{"formula": "Te2(SeO4)O3 (Pmn21, directly measured density, not X-ray)", "source": "experimental", "density [g/cm³]": 4.82}
{"formula": "CrSb (hexagonal, 298 K)", "source": "experimental", "density [g/cm³]": 7.11}
{"formula": "Cs10Mn4Sn4S17(H2O)18 (triclinic, calculated from X-ray cell)", "source": "experimental", "density [g/cm³]": 3.057}
{"formula": "Cs", "source": "experimental", "density [g/cm³]": 1.95}
{"formula": "Li4SiO4 (298 K)", "source": "experimental", "density [g/cm³]": 2.392}
{"formula": "PbMnO2(OH) (quenselite)", "source": "experimental", "density [g/cm³]": 6.8}
{"formula": "Cu (polycrystal, copper wire, 293 K)", "source": "experimental", "density [g/cm³]": 8.89}
{"formula": "HgAl2S4 (tetragonal, chalcopyrite type)", "source": "experimental", "density [g/cm³]": 4.08}